Reported measurements

As measured, KI (from elastic constants, elastic) is found to have a Debye temperature of 124 K. Cl (solid) was studied experimentally, and its Debye temperature equals 115 K. Os (P63/mmc, A3) was studied experimentally, and its Debye temperature equals 500 K. As measured, BN (F-43m, zinc blende, low-temperature limit, from measured elastic moduli, elastic) is found to have a Debye temperature of 1930 K. As measured, Ni (from gamma-ray scattering ratio at 77 and 300 K) is found to have a Debye temperature of 430 K. Pb (Fm-3m, fcc) was studied experimentally, and its Debye temperature equals 95 K. As measured, CdTe (low-temperature limit) is found to have a Debye temperature of 158 K. As measured, CaF2 (Fm-3m, fluorite, calorimetric, 17 to 328 K) is found to have a Debye temperature of 474 K. As measured, Ti0.75Nb0.25H1.94 (powder, dihydride, calorimetric) is found to have a Debye temperature of 291 K. TiO2 (from low-temperature specific heat, calorimetric) was studied experimentally, and its Debye temperature equals 760 K. Zr (Im-3m, bcc, approximate value) was studied experimentally, and its Debye temperature equals 212 K. As measured, PrB6 is found to have a Debye temperature of 730 K. As measured, Ni (calorimetric) is found to have a Debye temperature of 375 K. W (from heat capacity at T near half the Debye temperature, calorimetric) was studied experimentally, and its Debye temperature equals 315 K. As measured, NaCl (elastic) is found to have a Debye temperature of 305 K. NbNi2Sn (Fm-3m, Heusler) was studied experimentally, and its Debye temperature equals 206 K. As measured, Sn (white, from measurements near half the Debye temperature) is found to have a Debye temperature of 170 K. As measured, Fe (α, diffraction) is found to have a Debye temperature of 409 K. As measured, CrB2 (corrected for antiferromagnetic magnon contribution, calorimetric) is found to have a Debye temperature of 690 K. As measured, Pt (from specific heat between 1/3 and 2/3 of theta, calorimetric) is found to have a Debye temperature of 225 K. InAs (F-43m, zincblende, 300 K) was studied experimentally, and its Debye temperature equals 280 K. As measured, Cu (effective bulk value, high-energy LEED limit, diffraction) is found to have a Debye temperature of 322 K. As measured, CoAl0.1Fe1.9O4 (Fd-3m, spinel, Fe on tetrahedral A site only, from Mössbauer absorption area, for Fe) is found to have a Debye temperature of 746 K. Gd (hcp (α), 0 K) was studied experimentally, and its Debye temperature equals 170 K.